Measured properties

Task: give the experimental result for Fe0.918O (Fm-3m, rock-salt).
Answer: density 5.624 g/cm³

Task: give the experimental result for Sr3GeSb2Se8 (orthorhombic, calculated from X-ray cell).
Answer: density 5.158 g/cm³

Q: What density has been measured for Gd?
A: 7.868 g/cm³.

Task: give the experimental result for TiOCl (298 K).
Answer: density 3.14 g/cm³

Q: What density has been measured for Gd2S3 (cubic, 298 K)?
A: 6.1 g/cm³.

Q: What density has been measured for Mg5Ca(CO3)(PO4)3(OH) (P-1, heneuite, measured specific gravity)?
A: 3.016 g/cm³.

Task: give the experimental result for Rb0.75Mn0.75Ti1.25O4 (Imm2).
Answer: density 4.14 g/cm³

Task: give the experimental result for Li (293 K).
Answer: density 0.546 g/cm³

Task: give the experimental result for PbBi2S4 (galenobismutite, orthorhombic, calculated from X-ray cell).
Answer: density 7.18 g/cm³

Task: give the experimental result for Al2(PO4)(SO4)(OH)(H2O)9 (sanjuanite, monoclinic).
Answer: density 1.94 g/cm³

Task: give the experimental result for SiC (F-43m, 3C, 300 K).
Answer: density 3.22 g/cm³

Q: What density has been measured for ZrH1.90?
A: 5.59 g/cm³.

Task: give the experimental result for ZnS (cubic, 298 K).
Answer: density 4.09 g/cm³

Task: give the experimental result for NiTeSe (P-3m1, kitkaite, calculated from cell).
Answer: density 7.19 g/cm³

Q: What density has been measured for ZrV2O7 (Pa-3, ceramic, cubic, 423 K)?
A: 2.9789 g/cm³.

Task: give the experimental result for AgTe (empressite, given as specific gravity, 298 K).
Answer: density 7.51 g/cm³